Experimental results

In the laboratory, CaO (300 K) shows a linear thermal expansion coefficient of 11.91 10⁻⁶/K.

According to lab measurements, ZrO2 (ceramic, monoclinic, mean up to the upper temperature) has a linear thermal expansion coefficient of 7.7 10⁻⁶/K.

In the laboratory, Cr0.65Mo0.35 (well-annealed alloy, provisional values, 500 K) shows a linear thermal expansion coefficient of 7.8 10⁻⁶/K.

According to lab measurements, Be (in the basal plane, 1200 K) has a linear thermal expansion coefficient of 23.4 10⁻⁶/K.